Experimental results

- Si (neutral defect component, equilibrium, for P): diffusion prefactor D0 (measured) 3.9 cm²/s
- Mg2SiO4 (Pnma, forsterite, 18O tracer, for O, 1745 to 2007 K): diffusion prefactor D0 (measured) 0.029 cm²/s
- Fe (Fm-3m, γ, fcc, bulk self-diffusion, for Fe): diffusion prefactor D0 (measured) 0.18 cm²/s
- Ag0.68Cd0.32 (for Ag): diffusion prefactor D0 (measured) 0.14 cm²/s
- PbS (stoichiometric (n = p), sulfur vapour, for S, 773 to 1023 K): diffusion prefactor D0 (measured) 6.8e-05 cm²/s
- Pd0.74Ni0.26 (for T): diffusion prefactor D0 (measured) 0.0039 cm²/s
- Bi2Te3 (for Cu, along c, 473 to 773 K): diffusion prefactor D0 (measured) 0.071 cm²/s
- Ge (diamond, self-diffusion, for Ge): diffusion prefactor D0 (measured) 32 cm²/s
- ZnSe (for Ga, 1173 to 1373 K): diffusion prefactor D0 (measured) 181 cm²/s
- Zn (for Ga, along c, 513 to 676 K): diffusion prefactor D0 (measured) 0.016 cm²/s
- Mg (P63/mmc, hcp, for Mg, along c, 773 to 903 K): diffusion prefactor D0 (measured) 1.8 cm²/s
- KBr (for Tl, 793 to 973 K): diffusion prefactor D0 (measured) 4.1e-05 cm²/s
- Cu0.88Al0.12 (for Al, 1073 K): diffusion prefactor D0 (measured) 6.8 cm²/s
- KCl (for Cl, 770 to 1010 K): diffusion prefactor D0 (measured) 178 cm²/s
- Pd (Einstein coefficient in beta hydride phase, extrapolated to zero hydrogen content and pressure, for D, 208 to 338 K): diffusion prefactor D0 (measured) 0.011 cm²/s
- Ni (low concentration, for H): diffusion prefactor D0 (measured) 0.0045 cm²/s
- Nb (bcc, above 0 C, small H concentration, for H): diffusion prefactor D0 (measured) 0.0005 cm²/s
- Ti (polycrystal, β, second of two Arrhenius terms, for P, 1223 to 1873 K): diffusion prefactor D0 (measured) 5 cm²/s
- RbCl (for Rb, 840 to 970 K): diffusion prefactor D0 (measured) 33 cm²/s
- Cu (for O, 1073 to 1303 K): diffusion prefactor D0 (measured) 0.017 cm²/s
- Al2O3 (preannealed, in vacuum, for O): diffusion prefactor D0 (measured) 640000 cm²/s
- Ti (Im-3m, β, for Ti, 1173 to 1853 K): diffusion prefactor D0 (measured) 0.0019 cm²/s
- Zr (Im-3m, polycrystal, β, for Ta, 1173 to 1473 K): diffusion prefactor D0 (measured) 5e-05 cm²/s
- W (α, chemical diffusion, 5 at% Ru, from highest temperatures, for Ru, 1573 to 2298 K): diffusion prefactor D0 (measured) 0.0055 cm²/s